Laboratory data

formula	band gap (experimental) [eV]
B (R-3m, polycrystal, beta-rhombohedral, thermal gap from exp(-Eg/2kT) fit, intrinsic electrical conductivity)	1.39
Ga2O3	5.0
K2CsSb (film, p-type)	1.0
Cu3V2O8 (hydrothermal synthesis with PVP)	2.28